Values from experiment

composition	diffusion prefactor D0 (experimental) [cm²/s]
Si (for Sb)	41
Th0.98U0.02O2 (>95% dense, reactor irradiated, for Te, 1290 to 1790 K)	2.2